- Ba2NaNb5O15 (orthorhombic, 296 K): piezoelectric coefficient e24 (measured) 3.4 C/m²
- Ba2NaNb5O15 (296 K): piezoelectric coefficient e24 (measured) 3.4 C/m²